Values from experiment

## InAs (at 3444 nm)
Experimental results
refractive index: 3.52

## ZnS (at 589.3 nm, birefringent uniaxial crystal, in the basal plane)
Experimental results
refractive index: 2.356